Pd0.18Au0.22Ag0.6 (partial (direct) coefficient in ternary alloy, Au as dependent component, for Ag, 1048 K) | measured | diffusion coefficient 5.22e-12 cm²/s
Cu0.345Zn0.655 (I-43m, γ, D8_2 cubic, 65.3-65.7 at% Zn, from interdiffusion and marker movement, for Cu, 648 K) | measured | diffusion coefficient 1.4e-09 cm²/s
Ge (for Li, 1073 K) | measured | diffusion coefficient 2e-05 cm²/s
Si (substitutional Fe0 component only, depth profile, for Fe, 703 K) | measured | diffusion coefficient 8.3e-09 cm²/s
Be (P63/mmc, α, hcp, Au-implanted, solubility-limited, for Au, along c, 938 K) | measured | diffusion coefficient 1.5e-12 cm²/s
CdS (approximate value, for Se, 1173 K) | measured | diffusion coefficient 1.2e-09 cm²/s
Si (interstitial Cr, from CrB pairing, p-type, for Cr, 298 K) | measured | diffusion coefficient 5.3e-17 cm²/s
AgBr (average over 0-0.1 mol% Pb2+, for Pb, 473 K) | measured | diffusion coefficient 1e-08 cm²/s
Zr (P63/mmc, α, random crystal orientation, for Cu, 1108 K) | measured | diffusion coefficient 3.3e-08 cm²/s
Fe (α, for N, 293 K) | measured | diffusion coefficient 8.8e-17 cm²/s
Ag0.835Cd0.165 (partial (intrinsic) coefficient in concentration gradient, for Cd, 1073.5 K) | measured | diffusion coefficient 7.79e-09 cm²/s
La0.80Sr0.20CoO3 (tracer D*, 1 atm O2, for O, 973 K) | measured | diffusion coefficient 1.04e-10 cm²/s
AgBr (2-4 mol% Cd, for Cd, 572 K) | measured | diffusion coefficient 1.1e-07 cm²/s
Ti (α, for N, 1123 K) | measured | diffusion coefficient 1.81e-11 cm²/s
Fe (for H, 298 K) | measured | diffusion coefficient 8.3e-05 cm²/s
Si (read from Arrhenius plot, for B, 1379 K) | measured | diffusion coefficient 4e-13 cm²/s
AgCl (Pb-Ag interdiffusion, AgCl saturated with PbCl2, for Pb, 543 K) | measured | diffusion coefficient 2.4e-09 cm²/s
Fe0.75Al0.25 (for H, 298 K) | measured | diffusion coefficient 1.45e-09 cm²/s
Cu0.983In0.017 (intrinsic diffusion coefficient, for Cu, 1089 K) | measured | diffusion coefficient 4.95e-10 cm²/s
CdS (for Na, 1073 K) | measured | diffusion coefficient 3e-07 cm²/s
Cr2O3 (polycrystal, lattice diffusion, pO2 = 10^4 Pa, for O, 1173 K) | measured | diffusion coefficient 1.4e-17 cm²/s
Fe (bcc, for C, 773 K) | measured | diffusion coefficient 4e-08 cm²/s
LiGa (β, 50.0 at.% Li, stoichiometric, for Li, 298 K) | measured | diffusion coefficient 8.5e-07 cm²/s
La0.4Sr0.6FeO3 (chemical diffusion, oxygen-deficient, approximate, for O, 973 K) | measured | diffusion coefficient 2.5e-06 cm²/s